OsTa has no band gap: it is a metal. For Y₃Os₄Ge₁₃, the band gap is zero. Os₂Si₃ is a semiconductor with a band gap of about 2.3 eV. Os₂Nb has a band gap of 0 eV. It is a metal.